composition, source, magnetic order
"Fe3C (cementite, orthorhombic)", experimental, ferromagnetic
"La0.85Na0.15MnO3 (polycrystal, rhombohedral)", experimental, ferromagnetic
UCuAs2 (tetragonal), experimental, ferromagnetic
FeO (NaCl type), experimental, antiferromagnetic